Values from experiment

| formula | volume thermal expansion coefficient [10⁻⁶/K], measured |
|---|---|
| NaBr (Fm-3m, B1, 194 to 273 K) | 119 |
| H2O (ice, 263 K) | 156 |
| Ca3Fe2Si3O12 (andradite garnet, 294 to 963 K) | 21 |
| Pb | 89 |
| Si (293 K) | 7.7 |
| NaAlSi3O8 (albite) | 25 |
| WC (273 to 373 K) | 15 |
| LaCO3F (powder, bastnäsite, 298 K) | 43 |
| Sn (273 to 373 K) | 69 |
| Zn (298 K) | 93 |
| Al2SiO5 (sillimanite, 293 to 673 K) | 14 |
| Fe3O4 (300 K) | 36 |
| NaCl (450 K) | 132 |
| RbBr (fcc, 300 K) | 111 |
| Co (298 K) | 37 |
| H2O (ice, 223 K) | 130 |